Experimental results

composition & method & reflectance [%] \\
\hline
CaWO4 (I41/a, at 589 nm, scheelite, polished section) & experiment & 11.4 \\
BaSO4 (at 22000 nm, baryte, along c) & experiment & 6.31 \\
Ag2Te (at 540 nm, hessite, Rp, lower principal reflectance) & experiment & 38.7 \\
Pb9Sb8S21 (C2/c, at 400 nm, R1 polarisation) & experiment & 39.2 \\
Si (at 10600 nm, crystalline, typical value, 298 K) & experiment & 30 \\
Cu2FeSnS4 (at 546 nm, stannite, in air, along c) & experiment & 27.8 \\
Pd (at 750 nm, specular) & experiment & 66 \\
Cu6SnMoS8 (at 518 nm, hemusite) & experiment & 24.9 \\